compound & method & band gap [eV] \\
\hline
Si (indirect, 333 K) & experiment & 1.07 \\
InSb (approximate value, optical absorption, 0 K) & experiment & 0.23 \\